| composition | density [g/cm³], measured |
|---|---|
| Sb2Se3 (Pnma, antimonselite) | 5.88 |